Measured properties

## GaAs (approximate one-photon absorption edge, 298 K)
Lab-measured results
optical gap: 1.42 eV

## CaIn2S4 (powder, direct, hydrothermal microspheres, UV-Vis DRS Tauc plot)
Lab-measured results
optical gap: 2.03 eV

## Sn1.32S (Pnma, film, herzenbergite, direct Tauc plot, made at 200 C, optical absorption)
Lab-measured results
optical gap: 1.88 eV

## Sr0.895La0.07TiO3 (direct-gap Tauc analysis, gap type unknown, Tauc plot)
Lab-measured results
optical gap: 3.41 eV

## TiO2 (amorphous, film, sputtered, annealed at 250 C, absorbance)
Lab-measured results
optical gap: 3.39 eV

## Ag0.18Cu0.82InSe2 (film, solar-cell absorber, average in depletion region, external quantum efficiency)
Lab-measured results
optical gap: 1.0 eV

## AgGaGeS4 (photon energy at absorption coefficient 300 cm-1, optical absorption edge, 100 K)
Lab-measured results
optical gap: 3.01 eV

## Si0.52Ge0.48 (amorphous, film, hydrogenated (a-SiGe:H), Tauc plot)
Lab-measured results
optical gap: 1.38 eV

## ZnO (P63mc, film, wurtzite, direct, undoped, sputtered at 275 C, optical absorption)
Lab-measured results
optical gap: 3.3 eV

## LiNbO3 (film, direct allowed, RF sputtered at 550 C, thermally annealed, optical absorption)
Lab-measured results
optical gap: 4.4 eV

## CuCrO2 (film, delafossite, Mg-doped, atomic layer deposited)
Lab-measured results
optical gap: 3.0 eV

## InN (P63mc, film, 7e+20 carriers per cm³, wurtzite, approximate; degenerate n-type, Burstein-Moss shifted, 7-8% oxygen, photoluminescence and transmission, 298 K)
Lab-measured results
optical gap: 1.95 eV

## Li0.012V2O5 (film, indirect, polycrystalline, 5 nm grains, optical absorption extrapolation)
Lab-measured results
optical gap: 2.23 eV

## NaNbO3 (Pm-3m, powder, cubic, polymerised gel synthesis, UV-visible absorption)
Lab-measured results
optical gap: 3.29 eV

## YH3 (film, absorption edge, hydrogen-deficient trihydride (H slightly below 3))
Lab-measured results
optical gap: 2.6 eV

## Al2O3 (R-3c, α, optical absorption edge)
Lab-measured results
optical gap: 8.8 eV